{"formula": "W (bcc)", "source": "measured", "work function [eV]": 4.5}
{"formula": "LaB6 (Richardson-Schottky fit, A = 73 A/cm2/K2)", "source": "measured", "work function [eV]": 2.64}
{"formula": "Al (film, film on aged tungsten)", "source": "measured", "work function [eV]": 4.25}
{"formula": "Pr (hexagonal)", "source": "measured", "work function [eV]": 2.7}
{"formula": "Zr (hcp)", "source": "measured", "work function [eV]": 4.05}
{"formula": "HfN (film, effective work function on SiO2 gate oxide, as-deposited sputtered film)", "source": "measured", "work function [eV]": 4.65}
{"formula": "Ge (film, deposited at 77 K, unannealed)", "source": "measured", "work function [eV]": 4.98}
{"formula": "BaO (apparent, from Richardson plot)", "source": "measured", "work function [eV]": 1.4}
{"formula": "LaB6 ((100) face, Richardson work function, 1500 to 1650 K)", "source": "measured", "work function [eV]": 2.4}
{"formula": "W ((111) face)", "source": "measured", "work function [eV]": 4.46}
{"formula": "Cu (surface before alkali metal deposition)", "source": "measured", "work function [eV]": 4.8}
{"formula": "Te (A8)", "source": "measured", "work function [eV]": 4.73}
{"formula": "Au2O3", "source": "measured", "work function [eV]": 5.8}
{"formula": "Sn (white tin (β))", "source": "measured", "work function [eV]": 4.38}
{"formula": "Ta ((110) face)", "source": "measured", "work function [eV]": 4.74}
{"formula": "W (polycrystal, Richardson value with fitted prefactor)", "source": "measured", "work function [eV]": 4.5}